Measured properties

By experiment, one obtains for FeS (P-62c, troilite, shortest of six different Fe-S bonds, for Fe-S) a bond length of 2.359 Å.
By experiment, one obtains for KBr (for K-Br, 0 K) a bond length of 3.273 Å.
By experiment, one obtains for AgO (monoclinic, Ag(III)-O distance, for Ag-O) a bond length of 2.03 Å.
Measurements on Mg2P2O7 (β, average, terminal O, for P-O) yield a bond length of 1.54 Å.
Measurements on GdB2 (P6/mmm, AlB2 type, shortest metal-boron distance, from lattice constants, for Gd-B) yield a bond length of 2.745 Å.
Measurements on PuRu2 (Fd-3m, Cu2Mg type, for Pu-Pu) yield a bond length of 3.237 Å.
Measurements on Cd(PO3)2 (Pbca, α, mean over 6-coordinate Cd site, for Cd-O) yield a bond length of 2.32 Å.
Measurements on P3N3Br6 (Pnma, cyclic trimer, orthorhombic, longer of two listed P-N bonds, molecular crystal, for P-N) yield a bond length of 1.6 Å.